Reported measurements

Experiments find that BPO4 (at 589 nm, along c) has a refractive index of 1.6.
Experiments find that Ca(NH4)2(PO3OH)2(H2O) (at 589 nm, mundrabillaite, natural, least principal value) has a refractive index of 1.5.
Experiment gives B(OH)3 (at 589 nm, sassolite, triclinic, greatest principal value) a refractive index of 1.5.
Experiment gives InAs (near the band gap, on its long-wavelength side, 300 K) a refractive index of 3.5.
Experiments find that CaCO3 (powder, mean index) has a refractive index of 1.6.
Experiments find that Pb5(PO4)3Cl (at 589 nm, pyromorphite, natural mineral, along c) has a refractive index of 2.
Experiments find that TiO2 (P42/mnm, at 546 nm, rutile, along c, 298 K) has a refractive index of 2.9.
Experiment gives Al2O3 (at 850 nm, sapphire) a refractive index of 1.8.
Experiment gives InSb (film, at 8000 nm) a refractive index of 4.3.
Experiment gives C0.697H0.303 (amorphous, film, a-C:H, from methane, 400 V bias) a refractive index of 2.1.
Experiment gives BaAl2(PO4)2(OH)2 (at 589 nm, jagowerite, middle principal value) a refractive index of 1.7.
Experiment gives Pb2(CrO4)O (phoenicochroite, synthetic pigment, least principal value) a refractive index of 2.4.
Experiments find that Al2O3 (at 589 nm, average over directions) has a refractive index of 1.8.
Experiments find that CaF2 (average index, visible light) has a refractive index of 1.4.
Experiments find that TlNO3 (P21212, at 589 nm, orthorhombic) has a refractive index of 1.8.
Experiment gives K0.7Na1.1Ca1.6Mg0.2(AlO2)5(SiO2)19(H2O)12.7 (at 589 nm, dachiardite, least principal value) a refractive index of 1.5.
Experiments find that Ba2NaNb5O15 (at 532 nm, greatest principal value) has a refractive index of 2.4.
Experiments find that AgCl (at 486.1 nm) has a refractive index of 2.1.
Experiment gives Si (at 633 nm) a refractive index of 3.9.
Experiments find that LiIO3 (at 5000 nm, along c) has a refractive index of 1.7.
Experiment gives HgS (at 589 nm, α, cinnabar, along c) a refractive index of 3.2.
Experiments find that CaMnMg2Fe2(PO4)4(OH)2(H2O)8 (at 589 nm, jahnsite, middle principal value) has a refractive index of 1.7.
Experiment gives Ce2(MoO4)3 (at 589 nm, in the basal plane) a refractive index of 2.
Experiment gives InN (long wavelength) a refractive index of 3.
Experiment gives BaCe(CO3)2F (at 589 nm, huanghoite, natural mineral, mixed rare earths, in the basal plane) a refractive index of 1.8.
Experiment gives CaWO4 (I41/a, at 589 nm, scheelite, along c) a refractive index of 1.9.
Experiment gives (CaSO4)2(H2O) (at 589 nm, bassanite, greatest principal value) a refractive index of 1.6.
Experiments find that CePO4 (P21/c, at 589 nm, monazite, least principal value) has a refractive index of 1.8.
Experiments find that Ca5(SiO4)2F2 (at 589 nm, least principal value) has a refractive index of 1.6.
Experiments find that ZnSe (film, at 600 nm, sputtered, 37 nm thick) has a refractive index of 2.7.
Experiment gives SrSO4 (at 589 nm, celestite, least principal value, 298 K) a refractive index of 1.6.
Experiment gives Gd (at 488 nm) a refractive index of 1.6.